Laboratory data

MnGe (P213, polycrystal, B20 (FeSi type), maximum value, 170 K) | experimental | Seebeck coefficient 12 μV/K
Pu (100 K) | experimental | Seebeck coefficient 12 μV/K
Nb (173 K) | experimental | Seebeck coefficient 1.6 μV/K
InP (polycrystal, 7.7e+16 carriers per cm³, n-type, 300 K) | experimental | Seebeck coefficient -393 μV/K